Measurements on Mn (electrical conductivity) yield a resistivity of 145 μΩ cm. By experiment, one obtains for Rb a resistivity of 11.24 μΩ cm. By experiment, one obtains for Nb2Al (1233 K) a resistivity of 142 μΩ cm. By experiment, one obtains for Ag (fcc) a resistivity of 1.65 μΩ cm. Measurements on Ni (pure) yield a resistivity of 6.8 μΩ cm. Measurements on Gd (α, along c, 298 K) yield a resistivity of 121.7 μΩ cm. By experiment, one obtains for Sm (α-Sm, 293 K) a resistivity of 88 μΩ cm. Measurements on Ti (α, hexagonal, 293 K) yield a resistivity of 42 μΩ cm.